Forbidden gap
- UFe₄P₁₂: 0.05 eV
- RbFe₂As₂: 0 eV
- Cu₂FeSnS₄: 1.5 eV
- AgFeSe₂: 0.23 eV